Reported measurements

By experiment, one obtains for Pb0.99Bi0.01ZrO3 (ceramic, orthorhombic perovskite, approximate) a static permittivity of 110.
Measurements on SmPO4 (ceramic, microwave frequency) yield a static permittivity of 11.
Measurements on Se (amorphous, 298 K) yield a static permittivity of 6.1.
By experiment, one obtains for LiNa3CrO4(H2O)6 (at 1 kHz, 298 K) a static permittivity of 8.
By experiment, one obtains for Ca(Ho0.5Nb0.5)O3 (ceramic, sintered at 1550 C) a static permittivity of 23.
By experiment, one obtains for SrTiO3 (film, perovskite) a static permittivity of 140.
By experiment, one obtains for S (orthorhombic (rhombic), along c) a static permittivity of 4.8.
Measurements on CdSe (hexagonal (6mm), unclamped, in the basal plane) yield a static permittivity of 9.7.
By experiment, one obtains for SiO2 (amorphous, synthetic fused silica, at 1 MHz, 298 K) a static permittivity of 4.
Measurements on I2 (eps11, at 50 kHz to 10 MHz, along a, 298 K) yield a static permittivity of 6.
By experiment, one obtains for Ba0.95Sr0.05(Y0.5Ta0.5)O3 (ceramic, at microwave frequency) a static permittivity of 33.
Measurements on KNbO3 (orthorhombic, unclamped, along axis 3, 298 K) yield a static permittivity of 55.
Measurements on Al2O3 (film, at 1 MHz, laser CVD at 400 C, Al:O 0.69) yield a static permittivity of 10.
By experiment, one obtains for SmBO3 (ceramic, microwave frequency) a static permittivity of 9.3.
By experiment, one obtains for Li2B4O7 (for (110)-<001> SAW cut) a static permittivity of 9.5.
By experiment, one obtains for SiO2 (amorphous, fused silica, at radar frequencies) a static permittivity of 3.7.